{"formula": "Mg (2p3/2, relative to Fermi level, for Mg)", "source": "lab-measured", "core-level binding energy [eV]": 49.2}
{"formula": "Ba0.9Sr0.1Mn0.7Cu0.3O3 (Mn 2p3/2, deconvoluted Mn(III) component, nominal composition, for Mn)", "source": "lab-measured", "core-level binding energy [eV]": 641.2}
{"formula": "GaAs ((001) face, 3d5/2, clean p-type surface, valence band maximum at 0.3 eV, for As, 298 K)", "source": "lab-measured", "core-level binding energy [eV]": 41.1}
{"formula": "MoS2 (monolayer, 2p1/2, for S)", "source": "lab-measured", "core-level binding energy [eV]": 164}
{"formula": "Au (polycrystal, 4f7/2, energy-scale calibration reference, clean foil, for Au)", "source": "lab-measured", "core-level binding energy [eV]": 84}
{"formula": "AlF3 (approximate, for Al)", "source": "lab-measured", "core-level binding energy [eV]": 76.2}
{"formula": "Tl2O3 (4f7/2, for Tl)", "source": "lab-measured", "core-level binding energy [eV]": 118}
{"formula": "Eu2O3 (5s, for Eu)", "source": "lab-measured", "core-level binding energy [eV]": 32}
{"formula": "Ho (4d5/2, multiplet-split, for Ho)", "source": "lab-measured", "core-level binding energy [eV]": 160}
{"formula": "TiO2 (film, O 1s, oxide film grown on Ti-0.2Pd in wet bentonite, for O)", "source": "lab-measured", "core-level binding energy [eV]": 530.2}
{"formula": "CuO (2p3/2, literature average, for Cu)", "source": "lab-measured", "core-level binding energy [eV]": 933.6}
{"formula": "RuO2 (1s, for O)", "source": "lab-measured", "core-level binding energy [eV]": 529.4}
{"formula": "Au (5p3/2, for Au)", "source": "lab-measured", "core-level binding energy [eV]": 57}
{"formula": "Mg (L1, for Mg)", "source": "lab-measured", "core-level binding energy [eV]": 89}
{"formula": "MgO (film, 1s, at interface with NiFe, for Mg, 298 K)", "source": "lab-measured", "core-level binding energy [eV]": 1303.9}
{"formula": "Tl (N5 (4d5/2), for Tl)", "source": "lab-measured", "core-level binding energy [eV]": 386}
{"formula": "Am2O3 (4f5/2 main line, for Am)", "source": "lab-measured", "core-level binding energy [eV]": 462.6}
{"formula": "Ba (3d5/2, for Ba)", "source": "lab-measured", "core-level binding energy [eV]": 780.6}
{"formula": "YBa2Cu3O7 (film, Cu 2p, Br-etched surface, for Cu)", "source": "lab-measured", "core-level binding energy [eV]": 933.6}
{"formula": "Zn (2s, apparently relative to vacuum level, for Zn)", "source": "lab-measured", "core-level binding energy [eV]": 1200.5}
{"formula": "Sr3(VO4)2 (powder, O 1s, for O)", "source": "lab-measured", "core-level binding energy [eV]": 529.5}
{"formula": "Cu2O (2p3/2 main peak, for Cu)", "source": "lab-measured", "core-level binding energy [eV]": 932.5}
{"formula": "Pb (5p1/2, for Pb)", "source": "lab-measured", "core-level binding energy [eV]": 106.4}
{"formula": "Ir (4p3/2, for Ir)", "source": "lab-measured", "core-level binding energy [eV]": 494.8}
{"formula": "SnBr2 (Sn 3d5/2, referenced to Au 4f5/2 at 87.0 eV, for Sn)", "source": "lab-measured", "core-level binding energy [eV]": 486.2}
{"formula": "Ti (film, Ti 2p3/2, metallic Ti in sputtered Ti-C coating, for Ti, 298 K)", "source": "lab-measured", "core-level binding energy [eV]": 453.8}
{"formula": "TbSb (Fm-3m, NaCl type, 4f, 6G final state, vs Fermi level, for Tb)", "source": "lab-measured", "core-level binding energy [eV]": 10.1}
{"formula": "Co (L3 (2p3/2), relative to Fermi level, for Co)", "source": "lab-measured", "core-level binding energy [eV]": 776.9}
{"formula": "Mg3V2O8 (powder, V 2p3/2, minority V4+ component from peak fit, for V)", "source": "lab-measured", "core-level binding energy [eV]": 516}
{"formula": "Tb (4d, doublet unresolved, for Tb)", "source": "lab-measured", "core-level binding energy [eV]": 150.5}
{"formula": "GdFeO3 (powder, orthorhombic perovskite, 2p3/2, for Fe)", "source": "lab-measured", "core-level binding energy [eV]": 710.1}
{"formula": "SiO2 (O 1s, for O)", "source": "lab-measured", "core-level binding energy [eV]": 532.7}